Laboratory data

When Cu0.4178Pd0.5822 (273 K) is measured, the resistivity is 46.5 μΩ cm.
Researchers measured Dy (at standard temperature, along a) and found that its resistivity is 98.2 μΩ cm.
When Cu0.9695Pd0.0305 (300 K) is measured, the resistivity is 4.4 μΩ cm.
When Ag (fcc) is measured, the resistivity is 1.65 μΩ cm.
When WC (hexagonal) is measured, the resistivity is 19 μΩ cm.
Researchers measured Cu0.9907Zn0.0093 (solid solution) and found that its resistivity is 2.07 μΩ cm.
When W (273 K) is measured, the resistivity is 4.91 μΩ cm.
When TiSi2 (bulk) is measured, the resistivity is 16.7 μΩ cm.
When Al (polycrystal, 80 K) is measured, the resistivity is 0.245 μΩ cm.
When Pb (77 K) is measured, the resistivity is 4.7 μΩ cm.
Researchers measured Cu0.932Al0.068 (273 K) and found that its resistivity is 8.3 μΩ cm.
Researchers measured Fe (polycrystal, 99.95% purified iron sheet) and found that its resistivity is 10 μΩ cm.
Researchers measured W2C (P63/mmc, Fe2N type) and found that its resistivity is 81 μΩ cm.
Researchers measured FeCoNiMn0.25Al0.25 (polycrystal, fcc, annealed) and found that its resistivity is 91 μΩ cm.
When Mo (293 K) is measured, the resistivity is 5.1 μΩ cm.
Researchers measured Cu0.358Pd0.642 (273 K) and found that its resistivity is 46.25 μΩ cm.
Researchers measured Re (P63/mmc, hcp, 295 K) and found that its resistivity is 18.5 μΩ cm.
Researchers measured W (77 K) and found that its resistivity is 0.61 μΩ cm.
When Fe (99.95 wt% Fe commercial ingot) is measured, the resistivity is 10 μΩ cm.
When Sc (average over directions, 298 K) is measured, the resistivity is 52.38 μΩ cm.
When Ta (ideal resistivity, 77 K) is measured, the resistivity is 2.34 μΩ cm.
Researchers measured Rb (vacuum distilled, in glass capillary, 273 K) and found that its resistivity is 11.6 μΩ cm.
Researchers measured Al (ideally pure element, intrinsic part, 80 K) and found that its resistivity is 0.25 μΩ cm.
Researchers measured Mo (1773 K) and found that its resistivity is 46.2 μΩ cm.
When HfC0.62 (298 K) is measured, the resistivity is 159 μΩ cm.
Researchers measured Pt0.95Ir0.05 (electrical conductivity) and found that its resistivity is 18.2 μΩ cm.
Researchers measured Rh (293 K) and found that its resistivity is 4.51 μΩ cm.
When C6HNO3 (electrical conductivity, graphite intercalation compound, in the basal plane, 300 K) is measured, the resistivity is 3.33 μΩ cm.
When Pt (ideal resistivity, 150 K) is measured, the resistivity is 4.78 μΩ cm.
When Pd (298 K) is measured, the resistivity is 9.93 μΩ cm.
When WSi2 (film, approximate, cosputtered, sintered at 1000 C) is measured, the resistivity is 70 μΩ cm.
Researchers measured NbC0.709 (ceramic, pressed and sintered powder, 298 K) and found that its resistivity is 171.7 μΩ cm.